Ag17.6Pb12.8Sb38.1As11.5S96 (arsenquatrandorite) was studied experimentally, and its monoclinic angle β equals 90 °. CuBr2(NH3)2 (α) was studied experimentally, and its monoclinic angle β equals 95 °. As measured, BaFe2TiSi2O9 (bafertisite) is found to have a monoclinic angle β of 94 °. As measured, CePO4 (monazite) is found to have a monoclinic angle β of 104 °. As measured, Mg3Si4O10(OH)2 (talc) is found to have a monoclinic angle β of 100 °. Pu (α, monoclinic, 294 K) was studied experimentally, and its monoclinic angle β equals 102 °. LiCoF4 was studied experimentally, and its monoclinic angle β equals 114 °. Pb5Sb8S17 (plagionite) was studied experimentally, and its monoclinic angle β equals 107 °. CuHo3.33Pb1.5S7 (monoclinic) was studied experimentally, and its monoclinic angle β equals 105 °. Mg2(PO4)(OH)(H2O)3 (kovdorskite, P21/a setting) was studied experimentally, and its monoclinic angle β equals 102 °. Lu2Cl3 (Gd2Cl3 type, possibly impurity stabilised) was studied experimentally, and its monoclinic angle β equals 118 °. HfO2 (monoclinic) was studied experimentally, and its monoclinic angle β equals 99 °. As measured, Mn77Fe4Si19 (K) is found to have a monoclinic angle β of 90 °. Ca(NO3)2(H2O)4 (α) was studied experimentally, and its monoclinic angle β equals 106 °. PdBr2 (monoclinic P2_1/c) was studied experimentally, and its monoclinic angle β equals 93 °. As measured, Yb2Si2O7 (keiviite-(Yb), thortveitite type, natural mineral, some Y substitution) is found to have a monoclinic angle β of 102 °. As measured, TaPO5 (powder, β) is found to have a monoclinic angle β of 120 °. As measured, Zn(NH4)2(PO3)4 is found to have a monoclinic angle β of 102 °. As measured, Al4(SO4)(OH)10(H2O)4 (basaluminite) is found to have a monoclinic angle β of 122 °. Cu5InP16 (monoclinic) was studied experimentally, and its monoclinic angle β equals 110 °. As measured, CaZr1.30Ti1.70O7 (zirconolite) is found to have a monoclinic angle β of 100 °. As measured, SnI2 is found to have a monoclinic angle β of 92 °. Ga3As4S3Se6 (monoclinic) was studied experimentally, and its monoclinic angle β equals 97 °. CaNa2P2O7(H2O)4 (α) was studied experimentally, and its monoclinic angle β equals 106 °. Pu (β, body-centred monoclinic) was studied experimentally, and its monoclinic angle β equals 92 °. As measured, Pu (α, 294 K) is found to have a monoclinic angle β of 102 °. As measured, Pu (β, high-temperature phase) is found to have a monoclinic angle β of 92 °. As measured, Cu2NiSiS4 (zincblende-like, monoclinic, 300 K) is found to have a monoclinic angle β of 90 °. As measured, Ca4(Si2O6)(CO3)(OH)2 (fukalite) is found to have a monoclinic angle β of 109 °. Zn3Pb3TeP2O14 (polycrystal, monoclinic) was studied experimentally, and its monoclinic angle β equals 90 °. As measured, FeAsS (arsenopyrite type, 298 K) is found to have a monoclinic angle β of 113 °. As measured, Sr(UO2)3(SeO3)2O2(H2O)4 is found to have a monoclinic angle β of 101 °.